By experiment, one obtains for GaN0.002As0.998 (film, EL3, O on As site, thermal activation energy, for O) a defect level below the conduction band of 0.52 eV.

By experiment, one obtains for Si (acceptor, (-/0) transition, for C interstitial) a defect level below the conduction band of 0.1 eV.